In the laboratory, As20Se80 (amorphous) shows a density of 4.46 g/cm³.
In the laboratory, Fe3Al2(SiO4)3 (almandite garnet) shows a density of 4.25 g/cm³.
In the laboratory, Ba2InSbSe5 (orthorhombic, calculated from X-ray cell, 153 K) shows a density of 5.65 g/cm³.
According to lab measurements, HgCl (calomel, typical value for natural mineral) has a density of 7.15 g/cm³.